Values from experiment

compound, source, unit cell
"CsClO4 (cubic, H0_5 type, 513 K)", experimental, a = 7.99 Å
"Ag2S (II, argentite, cubic, 462 K)", experimental, a = 4.87 Å
"VBr2I (R-3, BiI3 type)", experimental, "a = 6.589 Å, c = 19.3 Å"
"Cs2NaAlF6 (R-3m, 12L elpasolite, Cs2NaCrF6 type)", experimental, "a = 6.176 Å, c = 29.82 Å"
"KGaGe3O8 (powder, paracelsian type)", experimental, "a = 9.492 Å, b = 9.893 Å, c = 8.72 Å"
"NaEr(MoO4)2 (I41/a, tetragonal)", experimental, "a = 5.162 Å, c = 11.288 Å"
"CaCO3 (R-3c, powder, calcite, 299 K)", experimental, "a = 4.989 Å, c = 17.062 Å"
KMg3(AlSi3O10)(OH)2 (phlogopite 2M1), experimental, "a = 5.35 Å, b = 9.25 Å, c = 20.25 Å"
(NH4)2SrFe(NO2)6, experimental, a = 10.34 Å
Li2CsC60 (fcc), experimental, a = 13.998 Å
Na2Mn5FeAl(PO4)6 (bobfergusonite), experimental, "a = 12.776 Å, b = 12.488 Å, c = 11.035 Å"
"Na2Mg3Fe2Si8O22(OH)2 (magnesio-riebeckite, 298 K)", experimental, "a = 9.8 Å, b = 17.99 Å, c = 5.24 Å"